Reported measurements

[experimental] YDyBaCuO5 (ceramic, at 10.8 GHz): static permittivity = 14
[experimental] Fe3O4 (magnetite, 298 K): static permittivity = 20
[experimental] K0.47Na0.47Li0.06Nb0.94Bi0.06O3 (ceramic, perovskite, at 1 kHz, pressureless sintered ceramic): static permittivity = 1460
[experimental] PbTiO3 (perovskite, approximate, c-axis (polar axis) oriented, along c): static permittivity = 100
[experimental] LiTaO3 (trigonal (3m), high frequency (clamped), along c): static permittivity = 43
[experimental] Sr0.105K0.425Bi0.455TiO3 (ceramic, 298 K): static permittivity = 1000
[experimental] LiTaO3 (pyroelectric element, 298 K): static permittivity = 54
[experimental] ZrO2 (film, approximate value, 45 nm film by atomic layer deposition at 150 C): static permittivity = 23
[experimental] InP (cubic): static permittivity = 12
[experimental] BaTiO3 (ceramic, along polar axis, constant stress (free)): static permittivity = 1700
[experimental] Al2O3 (ceramic, 99.5% alumina, microwave radome material): static permittivity = 9.6
[experimental] BaTi4O9 (ceramic, at about 4 GHz): static permittivity = 38
[experimental] ZnO (P63mc, wurtzite): static permittivity = 8.5
[experimental] Pr2O3 (film, single-crystal thin film): static permittivity = 31
[experimental] CaCO3 (R-3c, calcite, along c): static permittivity = 8
[experimental] MgO (from infrared oscillator fit, 85 K): static permittivity = 9.4